Np (β, tetragonal, high-temperature phase) by measurement -> unit cell a = 4.894 Å, c = 3.386 Å
In0.5Ga0.5As (film, in-plane, nearly relaxed epilayer on GaAs) by measurement -> unit cell a = 5.854 Å
Mn5(PO4)2(OH)4 (gatehouseite) by measurement -> unit cell a = 9.097 Å, c = 18.002 Å
Li2MnSnS4 (α, orthorhombic) by measurement -> unit cell a = 13.704 Å, b = 8.002 Å, c = 6.415 Å
KLaGeSe4 (monoclinic, 115 K) by measurement -> unit cell a = 6.875 Å, b = 7.002 Å, c = 8.942 Å
Co21Zr2B6 (Fm-3m, Cr23C6 type (tau)) by measurement -> unit cell a = 10.582 Å
Ti5P3 (P63/mcm, Mn5Si3 type) by measurement -> unit cell c = 5.094 Å
YH3 (hexagonal, H/M 2.9-3.0) by measurement -> unit cell c = 6.659 Å
MgZn2 (η' (hexagonal), precipitate in Al alloy matrix) by measurement -> unit cell c = 8.68 Å
La2O2S2 by measurement -> unit cell a = 13.215 Å, b = 5.943 Å, c = 5.938 Å
NbSe2 (P63/mmc, 2H) by measurement -> unit cell a = 3.449 Å, c = 12.562 Å
La(Mg0.5Ir0.5)O3 (perovskite type) by measurement -> unit cell a = 7.92 Å
PbAl3(AsO4)(SO4)(OH)6 (hidalgoite, rhombohedral) by measurement -> unit cell a = 7.04 Å
Pb2(UO2)3O2(AsO4)2(H2O)5 (hügelite) by measurement -> unit cell a = 31.066 Å, b = 17.303 Å, c = 7.043 Å
K2UO4 (powder, tetragonal) by measurement -> unit cell a = 4.31 Å, c = 13.09 Å
Ti (Im-3m, β, bcc, high-temperature phase, above 882 C) by measurement -> unit cell a = 3.327 Å
Ga by measurement -> unit cell a = 4.52 Å, b = 7.66 Å, c = 4.53 Å
CeS (Fm-3m, NaCl type) by measurement -> unit cell a = 5.78 Å
NaMnSO4F (monoclinic, I2/c cell setting) by measurement -> unit cell a = 12.164 Å, b = 6.636 Å, c = 10.349 Å
Co2MnSn (Fm-3m, L2_1 Heusler, bulk) by measurement -> unit cell a = 6 Å
FePb4Sb6S14 (jamesonite, 298 K) by measurement -> unit cell b = 18.98 Å, c = 4.03 Å
LaFe2Ga8 (CeFe2Al8 type) by measurement -> unit cell a = 12.546 Å, b = 14.365 Å, c = 4.1 Å
LaNi3.55Mn0.4Al0.3Co0.75 (P6/mmm, CaCu5 type, annealed at 1000 °C for 12 days) by measurement -> unit cell a = 5.069 Å, c = 4.044 Å
SrFe0.975S0.025O3 (Pm-3m, powder, cubic perovskite, oxygen-deficient (3-delta, delta not given), reduced by heating in N2 to 950 C) by measurement -> unit cell a = 3.923 Å
GdCo2B2C (I4/mmm, LuNi2B2C type) by measurement -> unit cell a = 3.548 Å
EuCl2 (orthorhombic) by measurement -> unit cell a = 8.97 Å, b = 7.53 Å, c = 4.49 Å
Ta6O (tetragonal) by measurement -> unit cell a = 3.36 Å, c = 3.25 Å
Ni (P63/mmc, α, hcp) by measurement -> unit cell a = 2.5 Å, c = 4.09 Å
Cs2IrF6 (hexagonal cell) by measurement -> unit cell a = 6.24 Å, c = 5 Å
YbC2 (I4/mmm, CaC2 type, along a) by measurement -> unit cell a = 3.637 Å
SrTl (cubic) by measurement -> unit cell a = 4.032 Å
Rb2NiF6 (cubic) by measurement -> unit cell a = 8.45 Å